Values from experiment

Measurements on Mn3CoN (perovskite) yield a Néel temperature of 252 K.
By experiment, one obtains for FeO (wüstite, approximate, varies with nonstoichiometry) a Néel temperature of 200 K.
Measurements on TbFeO3 (rare-earth sublattice ordering only) yield a Néel temperature of 3.2 K.
Measurements on GdMnO3 (orthorhombic, onset of spiral magnetic phase) yield a Néel temperature of 47 K.
By experiment, one obtains for MnTiO3 (I) a Néel temperature of 62 K.
Measurements on FeBO3 (R-3c) yield a Néel temperature of 348 K.
By experiment, one obtains for NaFeF3 (Pnma, orthorhombic perovskite, onset of long-range order, weak ferromagnetism) a Néel temperature of 90 K.
By experiment, one obtains for Pr2O2Bi (I4/mmm, ThCr2Si2 type) a Néel temperature of 15 K.
Measurements on FeOOH (α (goethite)) yield a Néel temperature of 393 K.
By experiment, one obtains for TbAl (Pbcm) a Néel temperature of 72 K.
Measurements on Fe (Fm-3m, γ (fcc), large fcc precipitates in Cu matrix) yield a Néel temperature of 67 K.
By experiment, one obtains for Mn3Zn0.93N a Néel temperature of 185 K.
Measurements on CoF3 yield a Néel temperature of 460 K.
By experiment, one obtains for MnS a Néel temperature of 156 K.
By experiment, one obtains for GdNbO4 a Néel temperature of 1.7 K.
By experiment, one obtains for UPt3 (approximate; small-moment order, finite correlation length) a Néel temperature of 5 K.
By experiment, one obtains for FePS3 (C2/m, monoclinic, approximate) a Néel temperature of 120 K.
Measurements on V2O3 (first-order metal-insulator and structural transition) yield a Néel temperature of 160 K.
By experiment, one obtains for PrBa2Cu3O6.9 (ceramic, orthorhombic, ordering of Pr sublattice) a Néel temperature of 14 K.
By experiment, one obtains for Cu2OCl2 (powder, melanothallite) a Néel temperature of 70 K.
By experiment, one obtains for Cs3C60 (Pm-3n, A15) a Néel temperature of 46 K.
Measurements on V2O3 (Cr2O3 type) yield a Néel temperature of 173 K.
By experiment, one obtains for FeMnO3 (Ia-3, bixbyite, approximate) a Néel temperature of 36 K.
Measurements on EuF2 yield a Néel temperature of 2 K.
Measurements on Pr0.82Gd0.18B4 (ferromagnetic to antiferromagnetic transition on cooling) yield a Néel temperature of 7.5 K.
Measurements on K2MnF4 yield a Néel temperature of 42 K.
Measurements on YCrO3 (Pnma, Cr sublattice) yield a Néel temperature of 141 K.
Measurements on V5S8 (powder) yield a Néel temperature of 28 K.
Measurements on NH4MnF4(H2O)2 (weak ferromagnet, susceptibility peak) yield a Néel temperature of 1.8 K.
Measurements on PrCo2Si2 yield a Néel temperature of 30 K.
By experiment, one obtains for Mn0.94Fe0.06Si (P213, B20, helimagnetic ordering) a Néel temperature of 16 K.
Measurements on Sr0.85Pr0.15MnO3 yield a Néel temperature of 260 K.